When InSb (F-43m, acceptor, for Ag) is measured, the defect level above the valence band is 0.03 eV.

Researchers measured Si (donor, emission activation energy, temperature-independent prefactor, field 1e4 V/cm, for Co) and found that its defect level above the valence band is 0.377 eV.

Researchers measured CdTe (Bi-related level in Bi-doped semi-insulating material, site not established, for Bi) and found that its defect level above the valence band is 0.73 eV.

When Si (double donor (+/2+), interstitial, for V) is measured, the defect level above the valence band is 0.3 eV.

Researchers measured GaP (acceptor, for Cd) and found that its defect level above the valence band is 0.095 eV.

Researchers measured CdTe (acceptor, Te site, for Sb) and found that its defect level above the valence band is 0.29 eV.

Researchers measured Ge (substitutional acceptor, 0/-, p-type, Arrhenius activation energy, for Ni) and found that its defect level above the valence band is 0.217 eV.

When Si (shallow acceptor, substitutional, for Al) is measured, the defect level above the valence band is 0.07 eV.

Researchers measured Ge (acceptor, low concentration, for Co) and found that its defect level above the valence band is 0.25 eV.

Researchers measured Si (for Ba) and found that its defect level above the valence band is 0.07 eV.

When Si (deep donor (0/+), tetrahedral interstitial site, for Fe, 95 K) is measured, the defect level above the valence band is 0.375 eV.

Researchers measured Si (film, B1 line, Si-implanted epitaxial Si annealed at 600 C, for self-interstitial cluster) and found that its defect level above the valence band is 0.33 eV.

When Ge (double acceptor, -/2- transition, substitutional, for Zn) is measured, the defect level above the valence band is 0.09 eV.

Researchers measured Si (0/+ transition, emission activation energy, for divacancy) and found that its defect level above the valence band is 0.21 eV.

When GaP (film, acceptor, Fe diffused into n-type epitaxial layers, for Fe) is measured, the defect level above the valence band is 0.84 eV.

When Si (donor, interstitial-substitutional pair, activation energy, for MnAu pair) is measured, the defect level above the valence band is 0.57 eV.